Measured properties

compound	resistivity (experimental) [μΩ cm]
ZrB2 (298 K)	5.7
TiC (Fm-3m, NaCl type)	50
Au (film, approximate, 298 K)	2.2
Ni0.776Fe0.224 (78.5 wt% Ni, quenched from 600 C)	16
TiC (298 K)	68
Ca12Al14O32 (conductivity; C12A7 electride, metallic, electron concentration above 1e21 cm-3)	666.7
Cu0.903Zn0.097 (90 wt% Cu, 300 K)	3.86
As (α, 293 K)	33.3
YBa2Cu3O7 (film, c-axis oriented sputtered film, just above Tc, in the basal plane, 95 K)	110
TaTe4 (298 K)	120
Mo (973 K)	23
Be (99.99 wt% pure, along c, 190 K)	1.25